Cd0.7Zn0.3Se (300 K) | measured | hole mobility 10 cm²/(V s)
ZnSnP2 (p-type, partly disordered cations, melt cooled at 1200 C/h, Hall) | measured | hole mobility 4.5 cm²/(V s)
Sb2Te3 (film, 1.3e+20 carriers per cm³, p-type, as-deposited nearly amorphous sputtered film, Te-rich (66 at% Te)) | measured | hole mobility 5.53 cm²/(V s)
GaAs (low doping, low field, 298 K) | measured | hole mobility 400 cm²/(V s)
Ge (impurity concentration 1e18 cm-3, 300 K) | measured | hole mobility 360 cm²/(V s)
InP (F-43m, zincblende, carrier density below 1e15 cm-3, 77 K) | measured | hole mobility 1000 cm²/(V s)
Si (intrinsic, nominal value, 298 K) | measured | hole mobility 480 cm²/(V s)
ZnP2 (β, monoclinic) | measured | hole mobility 20 cm²/(V s)
ZnSiAs2 (I-42d, 8.2e+14 carriers per cm³, p-type, grown by HgCl2 transport, Hall, 298 K) | measured | hole mobility 100 cm²/(V s)
InSb (light holes, 300 K) | measured | hole mobility 12000 cm²/(V s)
GaP (F-43m, zincblende, 300 K) | measured | hole mobility 140 cm²/(V s)